Measured properties

Experiment gives RbSeH (B22) a unit cell of a = 5.39 Å, c = 10.46 Å.
Experiments find that AgBiSe2 (R-3m, CsCl2I type, 513 K) has a unit cell of a = 4.16 Å, c = 19.79 Å.